{"formula": "ErFe3H2.7", "source": "experimental", "unit cell": "a = 5.27 Å, c = 26.16 Å"}
{"formula": "Ti0.98Al0.01Ga0.01 (α (hcp), annealed at 1270 C for 3 h)", "source": "experimental", "unit cell": "a = 2.95 Å, c = 4.68 Å"}
{"formula": "La2TeO6 (hexagonal)", "source": "experimental", "unit cell": "a = 10.96 Å, c = 10.35 Å"}
{"formula": "Na4(AlSiO4)3Cl (sodalite (S6_2))", "source": "experimental", "unit cell": "a = 8.87 Å"}